Reported measurements

composition & method & bond length [Å] \\
\hline
CaCu3Ge4O12 (Im-3, CaCu3Mn4O12 type, for Ge-O) & experiment & 1.895 \\
Gd0.18Co0.82 (amorphous, film, sputtered film 350 A thick, for Co-Co) & experiment & 2.5 \\
Y3Fe5O12 (Ia-3d, garnet, tetrahedral (d) site Fe, for Fe-O) & experiment & 1.87 \\
Y0.6Pr0.4Ba2Cu3O7 (orthorhombic, Cu(2)-O(3) bond, for Cu-O) & experiment & 1.9712 \\
RbF (Fm-3m, NaCl type, for Rb-F) & experiment & 2.81 \\
ICl3 (terminal bond in planar I2Cl6 dimer, for I-Cl) & experiment & 2.39 \\
AmN (Fm-3m, rocksalt, for Am-N) & experiment & 2.4975 \\
FeP4 (monoclinic, average, P atoms with three P neighbours, for P-P) & experiment & 2.239 \\
GeNiPd (PbFCl type, shortest, for Pd-Ge) & experiment & 2.45 \\
(NH4)2Te(S2O3)2 (P21/c, monoclinic, S1-S2 bond, for S-S) & experiment & 2.11 \\
Ca2ZnN2 (I4/mmm, powder, shortest Ca-N, for Ca-N) & experiment & 2.413 \\
CuCl2(H2O)2 (2 short Cu-Cl bonds, for Cu-Cl) & experiment & 2.29 \\
H2SeO3 (middle of three Se-O bonds, for Se-O) & experiment & 1.75 \\
NdFeO3 (Pnma, powder, orthorhombic perovskite, Pbnm setting, shortest Fe-O, to O(1), for Fe-O) & experiment & 2.004 \\
NH4N3 (Pmna, within azide group, for N-N) & experiment & 1.17 \\
CuCl2(H2O)2 (for Cu-O) & experiment & 1.96 \\